Reported measurements

AgCl (at 589 nm, 298 K) by measurement -> refractive index 2.1
CaFeSiO4 (Pnma, at 589 nm, kirschsteinite, olivine type, synthetic, greatest principal value) by measurement -> refractive index 1.7
SiO2 (amorphous, at 470 nm, fused quartz, 298 K) by measurement -> refractive index 1.5
CaMoO4 (I41/a, greatest principal value) by measurement -> refractive index 2